Researchers measured Si (Al-rich epitaxial layer source, for Al) and found that its diffusion prefactor D0 is 1.38 cm²/s.
Researchers measured NaCl (for Ca, 953 to 1068 K) and found that its diffusion prefactor D0 is 0.13 cm²/s.
When PbSe (1e+18 carriers per cm³, for Cu) is measured, the diffusion prefactor D0 is 2e-05 cm²/s.
Researchers measured Cu0.99Si0.01 (interdiffusion, for Si, 973 to 1078 K) and found that its diffusion prefactor D0 is 0.19 cm²/s.